Measured properties

Rb | measured | melting point 39.3 °C
PbSe (maximum melting point) | measured | melting point 1065 °C
K2S (Fm-3m, fluorite, approximate) | measured | melting point 948 °C
ScNbO4 | measured | melting point 2100 °C
SF6 (under own vapour pressure, sublimes below melting point at 1 atm) | measured | melting point -50.8 °C
LaCrO3 | measured | melting point 2490 °C
Hg4Na (incongruent) | measured | melting point 157 °C
NaBr | measured | melting point 741 °C
InF3 | measured | melting point 1170 °C
Y3Al5O12 (garnet) | measured | melting point 1950 °C
P (white (yellow)) | measured | melting point 44.1 °C
LaAlO3 | measured | melting point 2100 °C
NaB3O5 (I) | measured | melting point 766 °C
CrF4O (monoclinic) | measured | melting point 55 °C
LiI | measured | melting point 467 °C
TeBr4 (decomposes with bromine loss at ambient pressure) | measured | melting point 380 °C